- V2O5 (light polarised E||a, along a): optical gap (measured) 2.2 eV